Values from experiment

Experiments find that CsIn(SO4)2(H2O)12 (at 589 nm, alum) has a refractive index of 1.4652.

Experiment gives LiNbO3 (at 3390 nm, trigonal 3m, in the basal plane) a refractive index of 2.136.

Experiment gives BaSi2O5 (Pnma, at 589 nm, sanbornite (β), middle principal value) a refractive index of 1.616.

Experiment gives Hf (at 443 nm, along c) a refractive index of 2.54.

Experiments find that CaCu(Si2O5)2 (at 589 nm, middle principal value) has a refractive index of 1.635.

Experiment gives (NH4)2UO2Cl4(H2O)2 (at 589 nm, greatest principal value) a refractive index of 1.637.

Experiments find that Cu0.58Ni0.42 (at 589.3 nm, composition converted from 40 vol% Ni) has a refractive index of 2.09.

Experiments find that S (at 589 nm, alpha, orthorhombic, greatest principal value) has a refractive index of 2.245.

Experiments find that CaMn(HAsO4)2(H2O)2 (at 589 nm, greatest principal value) has a refractive index of 1.642.

Experiments find that KH2PO4 (visible, at 590 or 630 nm, in the basal plane) has a refractive index of 1.51.

Experiment gives InN (3e+20 carriers per cm³, at 821 nm, wurtzite, heavily doped, 300 K) a refractive index of 2.93.

Experiment gives K(UO2)(AsO4)(H2O)3 (at 589 nm, abernathyite, in the basal plane) a refractive index of 1.597.

Experiment gives KBH4 a refractive index of 1.494.

Experiment gives CoSO4(H2O) (at 589 nm, single value) a refractive index of 1.639.

Experiments find that Al2Si2O5(OH)4 (at 589 nm, kaolinite, mean index, oriented aggregate) has a refractive index of 1.558.

Experiments find that LaF3 (film, at 400 nm, polycrystalline film, average index) has a refractive index of 1.608.